compound, source, unit cell
"LiFe0.985Al0.01PO4 (powder, olivine, nominal composition)", experimental, "a = 10.323 Å, b = 6.002 Å, c = 4.692 Å"
AmH2 (fcc), experimental, a = 5.35 Å
MnAl3 (orthorhombic), experimental, "a = 14.79 Å, b = 12.42 Å, c = 12.59 Å"
As2Se3, experimental, "a = 12.077 Å, b = 9.904 Å, c = 4.284 Å"
NbSi2 (hexagonal), experimental, "a = 4.819 Å, c = 6.592 Å"
Y2AlCrO6 (double perovskite), experimental, "a = 5.215 Å, b = 5.429 Å, c = 7.455 Å"
"K2Al3Li2AlSi7O20(OH)4 (lepidolite, 2M2 mica, monoclinic)", experimental, c = 20 Å
"Cu2ZnSnS4 (I-4, kesterite)", experimental, "a = 5.426 Å, c = 10.81 Å"